Experimental results

Experiments find that Al (single crystal) has a shear modulus of 25 GPa. Experiment gives CaF2 (fluorite, isotropic polycrystalline average) a shear modulus of 41.8 GPa. Experiments find that NaBr (Fm-3m, rock salt, Hill average of single-crystal elastic constants, 298 K) has a shear modulus of 11.91 GPa. Experiments find that Eu3Fe5O12 (garnet, Hill average of single-crystal stiffnesses, 298 K) has a shear modulus of 74.5 GPa. Experiment gives Mg2SiO4 (γ, ringwoodite, spinel, 298 K) a shear modulus of 119 GPa. Experiment gives Ba6Dy2Al4O15 (ceramic, about 96% dense ceramic, 298 K) a shear modulus of 42.1 GPa. Experiment gives C (Fd-3m, diamond) a shear modulus of 530 GPa. Experiments find that Er has a shear modulus of 30.2 GPa. Experiment gives Na2SO4 (thenardite, isotropic average, 298 K) a shear modulus of 22.3 GPa. Experiment gives Gd (298 K) a shear modulus of 23 GPa. Experiments find that CaSO4 (anhydrite) has a shear modulus of 29.1 GPa. Experiment gives Gd (P63/mmc, hcp) a shear modulus of 22.4 GPa.